Values from experiment

## UPt3 (approximate; tiny-moment order seen by neutrons only, absent in NMR, muSR and specific heat)
Experimental results
Néel temperature: 6 K

## Gd0.5Er0.5CrO3 (approximate, at 100 Oe)
Experimental results
Néel temperature: 144 K

## HoNi2B2C (approximate; upper transition TN1, second transition near 4.7 K)
Experimental results
Néel temperature: 6 K

## MnSb2O6 (powder, metastable trigonal P31m, zero field)
Experimental results
Néel temperature: 8.5 K

## Tb2O1.6F0.4Bi (polycrystal, nominal 20% F on O site)
Experimental results
Néel temperature: 10.3 K

## Gd0.5Er0.5Cr0.5Mn0.5O3 (Cr sublattice ordering, canted antiferromagnet, 100 Oe)
Experimental results
Néel temperature: 68.01 K

## La1.90Sr0.10CuO4 (approximate onset of static incommensurate magnetic order)
Experimental results
Néel temperature: 15 K

## TlMnF3 (Pm-3m, cubic)
Experimental results
Néel temperature: 77 K